| formula | unit cell, experimental |
|---|---|
| TiO (Fm-3m, NaCl type, stoichiometric, about 16% vacant lattice sites) | a = 4.162 Å |